CuTeI exhibits a band gap of 1.4 eV. The valence and conduction bands of Rb4CuSb2Cl12 are separated by 0.9 eV.